## GaAs (at 430.5 nm, 298 K)
Measured results
refractive index: 5.1

## NaNO3 (at 687 nm, along c)
Measured results
refractive index: 1.3346

## (NH4)2Fe(SO4)2(H2O)6 (monoclinic, green light, middle principal value)
Measured results
refractive index: 1.492

## K2S4O6 (at 589 nm, greatest principal value, 298 K)
Measured results
refractive index: 1.6435